| Material | $E_g$ (eV) |
|---|---|
| copper antimony disulfide (CuSbS2) | 1.5 |
| K6Sb12O18(SbS3)2 | 2.25 |
| Cu2MgSn3S8 | 1.65 |
| Pb2GeS4 | 2.29 |
| CdIn2Se2S2 | 1.95 |
| NbMo6S8 | 0 |